compound & method & static permittivity \\
\hline
SrCO3 (at 0.2 MHz, 291 K) & experiment & 8.85 \\
Ta2O5 (amorphous, film, at 1 MHz, 35 nm film, Al electrode, corrected for assumed 2 nm interfacial SiO2) & experiment & 26.3 \\
KNbO3 (orthorhombic, clamped, along a, 298 K) & experiment & 37 \\
CaCO3 (at 94 GHz, along c, 298 K) & experiment & 8.31 \\
Ni2SiO4 (Pnma, ceramic, olivine, microwave frequency, 95.7% dense) & experiment & 7.04 \\
YbS (Fm-3m) & experiment & 9.5 \\
Na2CO3 (at 1 kHz) & experiment & 8.4 \\
Se (hexagonal, 300 K) & experiment & 11 \\
HIO3 (component eps11, at 1 kHz, along a, 298 K) & experiment & 7.5 \\
Al2O3 (ceramic, α, 99.5% Al2O3 ceramic, at MHz frequency) & experiment & 10.6 \\
BeO (ceramic, 99.5% BeO, at 1 MHz, 298 K) & experiment & 6.7 \\
Al2O3 & experiment & 10.1 \\